Reported measurements

Ti (P63/mmc, hcp, derived from rounded cell volume and c/a, 293 K) was studied experimentally, and its unit cell equals a = 2.95 Å, c = 4.69 Å.
VCo3 (D0_21) was studied experimentally, and its unit cell equals a = 5.037 Å, c = 12.29 Å.
RhS2 (Pa-3, pyrite) was studied experimentally, and its unit cell equals a = 5.574 Å.
Ti2Nb10O29 (monoclinic) was studied experimentally, and its unit cell equals a = 15.57 Å, b = 3.814 Å, c = 20.54 Å.
As measured, Se (hexagonal) is found to have a unit cell of a = 4.365 Å, c = 4.957 Å.
KMn2Nb(PO4)2O2(H2O)2 (johnwalkite, Pb21m setting) was studied experimentally, and its unit cell equals a = 7.516 Å, b = 10.023 Å, c = 6.502 Å.
As measured, U (α, tentative data, 298 K) is found to have a unit cell of a = 2.852 Å.
As measured, BaMnF4 (orthorhombic) is found to have a unit cell of a = 15.08 Å, b = 4.22 Å, c = 5.99 Å.
As measured, C (P63/mmc, graphite, 298 K) is found to have a unit cell of a = 2.47 Å, c = 6.72 Å.
ZrBr4 (Pa-3, cubic, SnI4 type) was studied experimentally, and its unit cell equals a = 10.94 Å.
NiGa2O4 (Fd-3m, spinel) was studied experimentally, and its unit cell equals a = 8.247 Å.
As measured, Na15Sn4 (orthorhombic) is found to have a unit cell of a = 9.81 Å, b = 22.83 Å, c = 5.57 Å.
As measured, V2C (hexagonal close-packed L'3) is found to have a unit cell of a = 2.902 Å, c = 4.577 Å.
Ge (diamond, cF8) was studied experimentally, and its unit cell equals a = 5.654 Å.
MnTe (Fm-3m, β, NaCl type, 1353 K) was studied experimentally, and its unit cell equals a = 6.026 Å.
As measured, Na2MgB3P2O11(OH)(H2O)0.67 (hexagonal) is found to have a unit cell of a = 11.771 Å, c = 12.1 Å.
As measured, PrOF (cubic) is found to have a unit cell of a = 5.644 Å.
As measured, NaB(CN)4 (cubic) is found to have a unit cell of a = 11.68 Å.
As measured, K0.84Na0.16AlSiO4 (orthorhombic O2, composition approximate, about 15 wt% NaAlSiO4) is found to have a unit cell of a = 8.9 Å, b = 10.5 Å, c = 8.5 Å.
KMnO4 (orthorhombic) was studied experimentally, and its unit cell equals a = 7.411 Å, b = 9.099 Å, c = 5.708 Å.
Si38Te16 (P-43n, type-I clathrate, cubic form synthesised at 5 GPa, 1200 C) was studied experimentally, and its unit cell equals a = 10.457 Å.
PbI2 (R-3m, CdCl2 type) was studied experimentally, and its unit cell equals c = 20.937 Å.
As measured, Na2Ti(S2O7)3 (P-3) is found to have a unit cell of a = 15.344 Å, c = 13.035 Å.
BaSnS2 (monoclinic) was studied experimentally, and its unit cell equals a = 6.092 Å, b = 12.162 Å, c = 6.246 Å.